Laboratory data

As measured, AgI (for Ag, 373 to 413 K) is found to have an activation energy of diffusion of 0.84 eV. Si0.76Ge0.24 (for P, 1073 to 1173 K) was studied experimentally, and its activation energy of diffusion equals 4.01 eV. Fe (α and δ, dilute solution, for P, 1123 to 1733 K) was studied experimentally, and its activation energy of diffusion equals 2.39 eV. Fe3O4 (for Fe, 1072 to 1260 K) was studied experimentally, and its activation energy of diffusion equals 2.3267 eV. As measured, Co (for Co) is found to have an activation energy of diffusion of 2.9358 eV. As measured, SiO2 (amorphous, film, implanted, O2 ambient, As below 5e20 cm-3, for As) is found to have an activation energy of diffusion of 3.7 eV. As measured, Ni (for C) is found to have an activation energy of diffusion of 1.3963 eV. Si (intrinsic diffusion conditions, for Sb) was studied experimentally, and its activation energy of diffusion equals 3.95 eV. As measured, CaO (intrinsic, for Ca) is found to have an activation energy of diffusion of 2.78 eV. As measured, Si (neutral vacancy component, for Ga) is found to have an activation energy of diffusion of 3.39 eV. Cu (for H, 703 to 913 K) was studied experimentally, and its activation energy of diffusion equals 0.42 eV. As measured, Mg2SiO4 (for O, 1523 to 1723 K) is found to have an activation energy of diffusion of 3.13 eV. Ti0.92Sn0.08 (β, for Sn, 1363 to 1523 K) was studied experimentally, and its activation energy of diffusion equals 1.2923 eV. As measured, GaAs (intrinsic carrier density, from indiffusion profiles, Fermi-level analysis, for Si) is found to have an activation energy of diffusion of 4.98 eV. Cu (self-diffusion, for Cu) was studied experimentally, and its activation energy of diffusion equals 2.05 eV. NbH0.784 (β, for H, 163 to 193 K) was studied experimentally, and its activation energy of diffusion equals 0.23 eV.